Values from experiment

formula & method & density [g/cm³] \\
\hline
CdGeAs2 (I-42d, chalcopyrite, 298 K) & experiment & 5.612 \\
KAlSi2O6 (I41/a, leucite) & experiment & 2.5 \\
Mg3.3Ga0.4(BN2)N2 (rhombohedral, calculated from lattice parameters) & experiment & 2.69 \\
HgI2 (α (red)) & experiment & 6.28 \\
Yb (fcc, 293 K) & experiment & 7.03 \\
Cu2O (cuprite, average for natural mineral samples) & experiment & 5.92 \\
FeAs1.83 (Pnnm, loellingite) & experiment & 7.43 \\
HoB12 (cubic, theoretical density) & experiment & 4.67 \\
NH4HCO3 (Pccn, orthorhombic) & experiment & 1.58 \\
(Sm0.75La0.25)2Zr2O7 (ceramic, pyrochlore, theoretical density from XRD cell) & experiment & 6.5124 \\
WO2 (monoclinic, 298 K) & experiment & 10.8 \\
C (graphite, specific gravity of mineral) & experiment & 2.2 \\
CdS (α (hexagonal)) & experiment & 4.82 \\
NaEr(MoO4)2 (I41/a, tetragonal, theoretical density from crystal structure) & experiment & 5.59 \\
Ca3Al7(SiO4)3(PO4)4(OH)3(H2O)16.5 (P6/mmm, perhamite) & experiment & 2.53 \\
Ca6Al2(SO4)3(OH)12(H2O)24 (P63/mmc, ettringite) & experiment & 1.77 \\